Laboratory data

Q: What static permittivity has been measured for BaTiO3 (unclamped, along c, 298 K)?
A: 129.

Task: give the experimental result for ZnS (hexagonal, constant stress, along c).
Answer: static permittivity 8.7

Q: What static permittivity has been measured for Al2O3 (sapphire)?
A: 9.8.

Task: give the experimental result for Al2O3 (ceramic, at 2.45 GHz, 298 K).
Answer: static permittivity 8.9

Q: What static permittivity has been measured for ZnTa2O6 (ceramic, microwave frequency)?
A: 37.6.

Task: give the experimental result for Ba4LiSbTa2O12 (polycrystal, 8H, 298 K).
Answer: static permittivity 25

Task: give the experimental result for Al23O27N5 (ceramic, AlON, at 90-110 GHz).
Answer: static permittivity 9.175

Task: give the experimental result for Sr5Ta4O15 (ceramic, microwave frequency).
Answer: static permittivity 43.5